- Al (approximate, 273 to 873 K): linear thermal expansion coefficient (experimental) 29 10⁻⁶/K
- Ca (α, 273 to 293 K): linear thermal expansion coefficient (experimental) 22.14 10⁻⁶/K
- (ZrO2)0.97(Y2O3)0.03 (ceramic, 3 mol% Y2O3): linear thermal expansion coefficient (experimental) 9.9 10⁻⁶/K
- Al6Si2O13 (ceramic, mullite, package material): linear thermal expansion coefficient (experimental) 4.2 10⁻⁶/K
- Zr (P63/mmc, α, hcp (A3), Hf content below 0.01%, in the basal plane, 673 K): linear thermal expansion coefficient (experimental) 6.489 10⁻⁶/K
- ZnS (cubic crystal, 263 K): linear thermal expansion coefficient (experimental) 6.14 10⁻⁶/K
- Ni (373 K): linear thermal expansion coefficient (experimental) 14 10⁻⁶/K
- Mg2SiO4 (forsterite, average over axes, approximate, 298 K): linear thermal expansion coefficient (experimental) 9 10⁻⁶/K
- Al2O3 (ceramic, typical alumina ceramic): linear thermal expansion coefficient (experimental) 7.2 10⁻⁶/K
- Si3N4 (γ, 298 K): linear thermal expansion coefficient (experimental) 3.89 10⁻⁶/K
- MgHfW3O12 (orthorhombic, along b, 400 to 873 K): linear thermal expansion coefficient (experimental) 4.4 10⁻⁶/K
- Al2SiO5 (sillimanite, along c): linear thermal expansion coefficient (experimental) 4.8 10⁻⁶/K